Researchers measured Y3Al5O12 (Ia-3d, garnet, Yb-doped) and found that its Poisson's ratio is 0.25.